Measured properties

- TaBe12 (ceramic, mean up to 1783 K): linear thermal expansion coefficient (experimental) 15.2 10⁻⁶/K
- Ti (α, along c, 273 to 973 K): linear thermal expansion coefficient (experimental) 13.37 10⁻⁶/K
- ZnGeP2 (along a): linear thermal expansion coefficient (experimental) 7.8 10⁻⁶/K
- ZrO2 (monoclinic, along c, 537 K): linear thermal expansion coefficient (experimental) 14 10⁻⁶/K
- VB2 (mean coefficient): linear thermal expansion coefficient (experimental) 8 10⁻⁶/K
- Hf (polycrystal, iodide crystal bar, 273 to 1273 K): linear thermal expansion coefficient (experimental) 5.9 10⁻⁶/K
- CsF (Fm-3m, B1, 303 to 348 K): linear thermal expansion coefficient (experimental) 31.7 10⁻⁶/K
- VC (873 K): linear thermal expansion coefficient (experimental) 8.8 10⁻⁶/K
- Ni (fcc, 294 K): linear thermal expansion coefficient (experimental) 13.7 10⁻⁶/K
- CeO2 (approximate value): linear thermal expansion coefficient (experimental) 13 10⁻⁶/K
- AlN (polycrystal, hexagonal, 300 K): linear thermal expansion coefficient (experimental) 2.6 10⁻⁶/K
- W (approximate mean, ordinary or slightly elevated temperatures): linear thermal expansion coefficient (experimental) 4.5 10⁻⁶/K
- ZnS (243 to 343 K): linear thermal expansion coefficient (experimental) 6.6 10⁻⁶/K
- ZrTiO4 (ceramic): linear thermal expansion coefficient (experimental) 8.29 10⁻⁶/K
- Ti (P63/mmc, α, along c, 293 to 973 K): linear thermal expansion coefficient (experimental) 12.8 10⁻⁶/K
- ThO2 (273 to 1300 K): linear thermal expansion coefficient (experimental) 9.42 10⁻⁶/K
- Al2O3 (ceramic, 99.5% pure commercial sintered alumina, 273 to 1273 K): linear thermal expansion coefficient (experimental) 8.3 10⁻⁶/K
- RbI (283 K): linear thermal expansion coefficient (experimental) 39.2 10⁻⁶/K
- Be (in the basal plane, 600 K): linear thermal expansion coefficient (experimental) 18 10⁻⁶/K
- Al2O3 (R-3c, corundum (ruby), ruby, about 0.05% Cr; 60-deg orientation, 293 to 773 K): linear thermal expansion coefficient (experimental) 7.7 10⁻⁶/K
- Mo (293 to 1255 K): linear thermal expansion coefficient (experimental) 5.8 10⁻⁶/K
- NaBr (200 to 300 K): linear thermal expansion coefficient (experimental) 36.7 10⁻⁶/K
- SiC (293 to 2273 K): linear thermal expansion coefficient (experimental) 5.9 10⁻⁶/K
- SiC (293 to 1273 K): linear thermal expansion coefficient (experimental) 5.5 10⁻⁶/K
- Au (800 K): linear thermal expansion coefficient (experimental) 16.5 10⁻⁶/K
- TiN (film, CVD coating on cemented carbide): linear thermal expansion coefficient (experimental) 9.5 10⁻⁶/K
- Al2O3 (α, 293 to 1273 K): linear thermal expansion coefficient (experimental) 8.4 10⁻⁶/K
- ZnO (whiskers): linear thermal expansion coefficient (experimental) 4 10⁻⁶/K
- Al2O3 (corundum, along c, 298 K): linear thermal expansion coefficient (experimental) 5.6 10⁻⁶/K
- Al (99.4+% purity, 293 K): linear thermal expansion coefficient (experimental) 22.5 10⁻⁶/K
- Pu (δ', face-centred tetragonal, average): linear thermal expansion coefficient (experimental) -65.6 10⁻⁶/K
- U (along b, 298 to 598 K): linear thermal expansion coefficient (experimental) -2.4 10⁻⁶/K